Laboratory data

| formula | unit cell, measured |
|---|---|
| KNO3 (R3m, III, metastable, quenched state, 364 K) | a = 5.487 Å, c = 9.156 Å |
| Li5TiAs3 (cubic) | a = 6.15 Å |